Experimental results

Experiment gives Al2Si2O5(OH)4 (nacrite, approximate, specific gravity) a density of 2.5 g/cm³.

Experiment gives NaAlSi3O8 (P-1, high albite) a density of 2.61 g/cm³.

Experiments find that GaF3 (powder, after heating to 630 C in F2) has a density of 4.47 g/cm³.

Experiments find that InF2 has a density of 6.01 g/cm³.

Experiments find that Ni2P2O7 (C2/m, β, X-ray density, 853 K) has a density of 4.1698 g/cm³.

Experiment gives TaF5 (C2/m, monoclinic, calculated from X-ray cell) a density of 5.19 g/cm³.

Experiments find that Fe(SO4)(OH)(H2O)5 (R-3, fibroferrite, measured specific gravity) has a density of 1.95 g/cm³.

Experiments find that KNO3 (niter, specific gravity) has a density of 2.1 g/cm³.

Experiment gives Zr2InN (P63/mmc, theoretical density from lattice parameters) a density of 7.53 g/cm³.

Experiments find that Dy (293 K) has a density of 8.536 g/cm³.

Experiments find that Cu1.97La6Si2S14 (hexagonal, calculated from X-ray cell, 100 K) has a density of 4.541 g/cm³.

Experiments find that La0.5Sr0.5MnO3 (R-3c, powder, rhombohedral perovskite) has a density of 6.24 g/cm³.

Experiments find that Ni3Bi2S2 (Pmc21, parkerite) has a density of 8.4 g/cm³.

Experiment gives Bi12GeO20 a density of 9.22 g/cm³.

Experiments find that SbF3 (298 K) has a density of 4.4 g/cm³.

Experiment gives C (Fd-3m, diamond) a density of 3.522 g/cm³.

Experiments find that KrF2 (solid) has a density of 3.3 g/cm³.

Experiments find that KBa2I5 (4% Eu-doped) has a density of 4.52 g/cm³.

Experiments find that KHCO3 (kalicinite) has a density of 2.17 g/cm³.

Experiment gives B2O3 (amorphous) a density of 1.82 g/cm³.

Experiments find that Yb (cubic, low-temperature form) has a density of 6.9654 g/cm³.

Experiments find that MoNCl3 (P-1) has a density of 2.93 g/cm³.

Experiment gives TaF5 a density of 5 g/cm³.

Experiment gives Ge4As2Te7 (trigonal) a density of 6.3 g/cm³.